formula, source, saturation magnetostriction [10⁻⁶]
"Fe0.311Co0.689 (polycrystal, 70 wt% Co)", lab-measured, 130
"Y3Fe5O12 (along [111], 298 K)", lab-measured, -2.4
"Ni0.8Fe2.2O4 (along [100], 298 K)", lab-measured, -36
Ni0.81Fe0.19, lab-measured, 0
Li0.5Fe2.5O4 (along [100]), lab-measured, -24
Fe80P16C3B1 (amorphous), lab-measured, 29
"Ni (polycrystal, 99.9% Ni)", lab-measured, -33